Reported measurements

Task: give the experimental result for Ca5(PO4)3F (P63/m, apatite type).
Answer: unit cell a = 9.397 Å, c = 6.878 Å

Q: What unit cell has been measured for Y2Ba4Cu7O15 (247 structure, orthorhombic)?
A: a = 3.851 Å, b = 3.869 Å, c = 50.29 Å.